{"formula": "ZnS", "source": "measured", "elastic constant C44 [GPa]": 45.58}